Measured properties

[experimental] AgReO4: density = 7 g/cm³
[experimental] Rh (rounded value, 298 K): density = 12 g/cm³
[experimental] Gd3Fe5O12 (Ia-3d, garnet): density = 6.4 g/cm³
[experimental] Mg(OH)2 (brucite, specific gravity): density = 2.4 g/cm³
[experimental] H2O (P41212, ice III, quenched, metastable at 1 atm, 98 K): density = 1.1 g/cm³
[experimental] Al2O3 (sapphire, monocrystal fibre): density = 4 g/cm³
[experimental] RuP2 (Pnnm, loellingite, 298 K): density = 6.3 g/cm³
[experimental] Pu (δ'): density = 16 g/cm³
[experimental] ZrC (given as specific gravity): density = 6.4 g/cm³
[experimental] CaZn2(PO4)2(H2O)2 (scholzite, calculated from X-ray cell): density = 3.1 g/cm³
[experimental] Cu2P2O7 (C2/c): density = 4.2 g/cm³
[experimental] CdCO3 (R-3c, otavite): density = 5 g/cm³
[experimental] Ni2MnGa (cubic austenite, composition close to stoichiometric): density = 8.1 g/cm³
[experimental] TlBr (180 K): density = 7.6 g/cm³
[experimental] As2O3 (Fd-3m, arsenolite): density = 3.8 g/cm³
[experimental] Ce3Fe25.0Cr4.0 (C2/m, powder): density = 7.8 g/cm³